Reported measurements

Researchers measured Co0.485Nb0.515 (μ, congruent) and found that its melting point is 1675 K.
Researchers measured Tc (hcp) and found that its melting point is 2473 K.